formula, source, defect level above the valence band [meV]
"ZnO (acceptor, for P)", experimental, 123
"GaAs (acceptor on Ga site, low concentration, for Be)", experimental, 28
"Si (acceptor, ground-state ionization energy, for Ga)", experimental, 74.16
"GaAs (deep level, one of two listed, for Fe)", experimental, 520
"ZnSe (film, acceptor, extrapolated to infinite dilution, for N)", experimental, 114
"ZnO (deep acceptor, from zero-phonon energy via Huang-Rhys analysis, for Li)", experimental, 700
"Si (acceptor, ionisation energy, for Ga)", experimental, 72
"Hg0.6Cd0.4Te (acceptor, for Hg vacancy)", experimental, 13.4